Reported measurements

Measurements on Sr5Sb3 (P63/mcm, Mn5Si3 type) yield a unit cell of a = 9.496 Å, c = 7.422 Å. By experiment, one obtains for LaNi5H0.5 (powder, synthesised at 150 C) a unit cell of a = 5.015 Å, c = 3.99 Å. By experiment, one obtains for LuFeO3 (P63cm, hexagonal) a unit cell of a = 5.993 Å, c = 11.634 Å. Measurements on Pb2P2S6 (monoclinic) yield a unit cell of c = 11.632 Å.